Experimental results

composition	defect level above the valence band (measured) [meV]
SiC (3C, acceptor, for Al)	270
GaAs (acceptor, for Si, 5 K)	35.2
SiC (4H, acceptor, shallowest level, for B)	300
SiC (F-43m, 3C, acceptor, for Al)	269
GaAs (shallow acceptor ground state, low temperature, for Si)	34.8
ZnO (film, acceptor, Zn site, for Li)	150
ZnSe (acceptor, for P)	600
ZnS (acceptor, for Ag)	720
GaAs (acceptor on Ga site, low concentration, for Zn)	30.7
GaN (acceptor, Ga site, low Mg concentration, for Mg)	208
GaP (acceptor, P site, low temperature, for C)	54
Ge (acceptor, ionization energy, for In)	11.61